NaAlSiO4 (nepheline (I), 298.15 K) | measured | heat capacity 116 J/(mol K)
Cs (298.15 K) | measured | heat capacity 31 J/(mol K)
LiYF4 (scheelite) | measured | heat capacity 136 J/(mol K)
Re (300 K) | measured | heat capacity 25 J/(mol K)
AlN (P63mc, wurtzite) | measured | heat capacity 30 J/(mol K)
Sc (293 K) | measured | heat capacity 25 J/(mol K)
ZnO (291 K) | measured | heat capacity 41 J/(mol K)
Rh (mean over 0-100 C, 273 to 373 K) | measured | heat capacity 25 J/(mol K)
KOH (298 K) | measured | heat capacity 65 J/(mol K)
BN (300 K) | measured | heat capacity 20 J/(mol K)
Al2SiO5 (andalusite) | measured | heat capacity 115 J/(mol K)
C (graphite, 298 K) | measured | heat capacity 9 J/(mol K)